Reported measurements

Ag2BaSnS4 (orthorhombic) by measurement -> unit cell b = 7.122 Å
YBa2Cu2.7Fe0.3O6.96 (tetragonal 1-2-3) by measurement -> unit cell a = 3.867 Å, c = 11.681 Å
BaO (cubic) by measurement -> unit cell a = 5.54 Å
SmF3 (orthorhombic) by measurement -> unit cell a = 6.669 Å, b = 7.059 Å, c = 4.405 Å
KIO2F2 (orthorhombic) by measurement -> unit cell a = 8.38 Å, c = 8.41 Å
Cs2PbI2Cl2 (I4/mmm, 293 K) by measurement -> unit cell a = 5.638 Å, b = 5.638 Å, c = 18.879 Å
Ag2HgSnS4 (wurtzite-stannite) by measurement -> unit cell a = 8.207 Å
PrP (Fm-3m, NaCl type) by measurement -> unit cell a = 5.872 Å
In53Pd33Y14 (Im-3, 1/1 approximant, Tsai-type) by measurement -> unit cell a = 15.04 Å
Cs3C60 (Fm-3m, powder, fcc, refined composition Cs2.947C60, 298 K) by measurement -> unit cell a = 14.748 Å
Tl3PbCl5 (P41, tetragonal) by measurement -> unit cell a = 8.448 Å, c = 14.912 Å
MnAl2(SO4)4(H2O)22 (apjohnite) by measurement -> unit cell a = 6.198 Å, b = 24.347 Å, c = 21.266 Å